[experimental] AlN (P63mc, wurtzite): heat capacity = 7.6 cal/(mol K)
[experimental] HfC0.968 (298.15 K): heat capacity = 9 cal/(mol K)
[experimental] K2SO4 (287 to 371 K): heat capacity = 33 cal/(mol K)
[experimental] WO3 (mean value over a temperature interval, 297 K): heat capacity = 18 cal/(mol K)
[experimental] Li (bcc, 293 K): heat capacity = 5.7 cal/(mol K)
[experimental] Hg2Br2 (298 K): heat capacity = 25 cal/(mol K)
[experimental] VI3 (298 K): heat capacity = 24 cal/(mol K)
[experimental] Ho (α, 298 K): heat capacity = 6.5 cal/(mol K)
[experimental] LiAlSi4O10 (petalite, 298 K): heat capacity = 62 cal/(mol K)
[experimental] Ca (298.15 K): heat capacity = 6 cal/(mol K)
[experimental] Tb (hcp, 298 K): heat capacity = 6.9 cal/(mol K)
[experimental] La2(SO4)3 (273 to 373 K): heat capacity = 67 cal/(mol K)
[experimental] C (diamond, 298 K): heat capacity = 1.5 cal/(mol K)
[experimental] Li2SiO3 (298 K): heat capacity = 24 cal/(mol K)
[experimental] Mn4N (293 K): heat capacity = 30 cal/(mol K)
[experimental] Co (298 K): heat capacity = 6 cal/(mol K)
[experimental] K4Fe(CN)6 (mean over the temperature range, 273 to 319 K): heat capacity = 80 cal/(mol K)
[experimental] B (crystalline, 298 K): heat capacity = 2.6 cal/(mol K)
[experimental] LiH (298 K): heat capacity = 6.7 cal/(mol K)
[experimental] ZrCl4 (298 K): heat capacity = 29 cal/(mol K)
[experimental] HgSe (298 K): heat capacity = 13 cal/(mol K)
[experimental] Co (hcp): heat capacity = 6 cal/(mol K)
[experimental] CaCl2: heat capacity = 17 cal/(mol K)
[experimental] Fe2O3 (mean value over a temperature interval, 297 K): heat capacity = 26 cal/(mol K)
[experimental] K2CrO4 (290 to 371 K): heat capacity = 36 cal/(mol K)
[experimental] GdS (293 K): heat capacity = 12 cal/(mol K)
[experimental] InI (298 K): heat capacity = 12 cal/(mol K)
[experimental] W (from fit to measurements over 0 to 1600 C, 300 K): heat capacity = 5.9 cal/(mol K)
[experimental] Au (Cp, 293 K): heat capacity = 6.2 cal/(mol K)
[experimental] Al2O3 (R-3c, sapphire, 293 K): heat capacity = 19 cal/(mol K)
[experimental] Ca (273 to 293 K): heat capacity = 5.8 cal/(mol K)
[experimental] Ca2SiO4 (γ, 298 K): heat capacity = 30 cal/(mol K)